Laboratory data

Researchers measured Pd4Se (298.15 K) and found that its heat capacity is 137 J/(mol K). When Bi (mean over the range, 273 to 373 K) is measured, the heat capacity is 26.2 J/(mol K). When Rb is measured, the heat capacity is 30.4 J/(mol K). Researchers measured Ca(OH)2 (298 K) and found that its heat capacity is 84.95 J/(mol K). When Al2O3 (α, 300 K) is measured, the heat capacity is 79.5 J/(mol K). Researchers measured Ta2O5 and found that its heat capacity is 133.2 J/(mol K). Researchers measured Tc and found that its heat capacity is 23.5 J/(mol K). Researchers measured CaBr2 (298.15 K) and found that its heat capacity is 75.05 J/(mol K). Researchers measured CaFe2O4 (298 K) and found that its heat capacity is 150.2 J/(mol K). Researchers measured Nb (Im-3m, bcc, 293 K) and found that its heat capacity is 25.26 J/(mol K). Researchers measured As (crystalline, 294 to 341 K) and found that its heat capacity is 26 J/(mol K). Researchers measured SiC (α, 276 K) and found that its heat capacity is 24.7 J/(mol K).